Nb5SiB2 is a metal, with no bandgap. Eg(Cu2SrSiS4) = 3.04 eV. What is the bandgap of Co2MnSi? It has none, as it is a metal. CaSiN2 (orthorhombic) is a wide-gap material whose bandgap is approximately 4.16 eV.